Measured properties

## Li (standard enthalpy of atomization, 298 K)
Lab-measured results
cohesive energy: 161 kJ/mol